Measurements on GaP (F-43m, zincblende, indirect, X minimum, 298 K) yield a band gap of 2.2 eV.
Measurements on TiS2 (1T) yield a band gap of 0.2 eV.
By experiment, one obtains for GaN (cubic, 300 K) a band gap of 3.2 eV.
By experiment, one obtains for Al2O3 a band gap of 8.8 eV.
By experiment, one obtains for CdSm2S4 (I-43d, Th3P4 type) a band gap of 1.5 eV.
By experiment, one obtains for HgTe (F-43m, zincblende, zero-gap, direct, 298 K) a band gap of 0.0 eV.
Measurements on GaN (α, direct) yield a band gap of 3.4 eV.
By experiment, one obtains for Cu2O (series limit of exciton lines, low temperature, optical absorption) a band gap of 2.2 eV.
By experiment, one obtains for GaAs (cubic) a band gap of 1.4 eV.
Measurements on ZnSe (cubic, -43m) yield a band gap of 2.7 eV.
By experiment, one obtains for K4Nb6O17 (layered) a band gap of 3.5 eV.
Measurements on CrSi2 (P6222, C40) yield a band gap of 0.3 eV.
By experiment, one obtains for Ru2Ge3 (high-temperature modification, thermal gap, resistivity vs temperature, 800 to 1100 K) a band gap of 0.3 eV.
By experiment, one obtains for As2S3 (P21/c, orpiment) a band gap of 2.5 eV.
Measurements on GaAs (bulk, 77 K) yield a band gap of 1.5 eV.
Measurements on Cs2SnI3Br3 (Fm-3m, cubic) yield a band gap of 1.4 eV.
Measurements on TlBiS2 (R-3m, rhombohedral) yield a band gap of 0.4 eV.
By experiment, one obtains for CuInTe2 a band gap of 1.0 eV.
Measurements on Ga2O3 (C2/m, β, quasi-direct) yield a band gap of 4.8 eV.
Measurements on AlN (300 K) yield a band gap of 6.2 eV.
Measurements on GaAs (300 K) yield a band gap of 1.4 eV.
By experiment, one obtains for Te (Te-I, approximate value) a band gap of 0.3 eV.
By experiment, one obtains for AgInS2 (tetragonal chalcopyrite-type) a band gap of 1.9 eV.
By experiment, one obtains for ZnSe (cubic) a band gap of 2.6 eV.